In the laboratory, Ca1.44Mg0.84Fe0.69Mn0.03Al2Si3O12 (garnet, adiabatic, 298 K) shows a bulk modulus of 170 GPa. According to lab measurements, CaO (Fm-3m, B1, 298 K) has a bulk modulus of 111 GPa. According to lab measurements, FeO (powder, wüstite, 298 K) has a bulk modulus of 142 GPa. In the laboratory, BN (P63mc, wurtzite, 300 K) shows a bulk modulus of 400 GPa. In the laboratory, SrO (Fm-3m, rocksalt, adiabatic) shows a bulk modulus of 88 GPa. In the laboratory, Gd2O3 (C-type cubic, Birch-Murnaghan fit with B0' = 13.9) shows a bulk modulus of 118 GPa. According to lab measurements, Ni (extrapolated to 0 K, 0 K) has a bulk modulus of 188 GPa. According to lab measurements, NaAlSi3O8 (albite, adiabatic, 298 K) has a bulk modulus of 57 GPa. In the laboratory, C2N2(CH2) (Cmc21) shows a bulk modulus of 258 GPa. According to lab measurements, Al (fcc, 298 K) has a bulk modulus of 76 GPa. According to lab measurements, Mg2SiO4 (olivine, 298 K) has a bulk modulus of 129 GPa. In the laboratory, AgCl (cubic, from single-crystal elastic constants, 293 K) shows a bulk modulus of 44 GPa.